{"formula": "K4Ge4Se10", "source": "experimental", "melting point [°C]": 606}
{"formula": "W (polycrystal, wire)", "source": "experimental", "melting point [°C]": 3410}
{"formula": "Rb (triple point, IPTS-68)", "source": "experimental", "melting point [°C]": 39.27}
{"formula": "OsO4 (monoclinic)", "source": "experimental", "melting point [°C]": 40}
{"formula": "TlClO4", "source": "experimental", "melting point [°C]": 505}
{"formula": "UO2(NO3)2(H2O)6", "source": "experimental", "melting point [°C]": 59.5}
{"formula": "PbGa6Te10 (incongruent)", "source": "experimental", "melting point [°C]": 737}
{"formula": "CrF5(SbF5)2", "source": "experimental", "melting point [°C]": -23}
{"formula": "Ca2P2O7", "source": "experimental", "melting point [°C]": 1300}
{"formula": "SrBr2 (Pnma, orthorhombic)", "source": "experimental", "melting point [°C]": 643}
{"formula": "BiS", "source": "experimental", "melting point [°C]": 685}
{"formula": "GeS", "source": "experimental", "melting point [°C]": 655}
{"formula": "Cu4Sn2Cr6Se15 (cubic, incongruent)", "source": "experimental", "melting point [°C]": 1000}
{"formula": "Bi2Te3 (rhombohedral)", "source": "experimental", "melting point [°C]": 573}
{"formula": "Al2O3", "source": "experimental", "melting point [°C]": 2080}
{"formula": "Cu (at least 99.9% Cu)", "source": "experimental", "melting point [°C]": 1082}
{"formula": "Co3Si", "source": "experimental", "melting point [°C]": 1210}
{"formula": "Cr0.82Ni0.18 (bcc, solidus, Cr + 20 wt% Ni)", "source": "experimental", "melting point [°C]": 1525}
{"formula": "CrCl3 (D0_4, in sealed quartz tube)", "source": "experimental", "melting point [°C]": 1150}
{"formula": "WF6", "source": "experimental", "melting point [°C]": -0.5}
{"formula": "Tl3AsS4", "source": "experimental", "melting point [°C]": 425}
{"formula": "Os (P63/mmc, hexagonal close-packed)", "source": "experimental", "melting point [°C]": 3050}
{"formula": "Mg2P2O7", "source": "experimental", "melting point [°C]": 1395}
{"formula": "B4C (ceramic, hot pressed, approximate)", "source": "experimental", "melting point [°C]": 2450}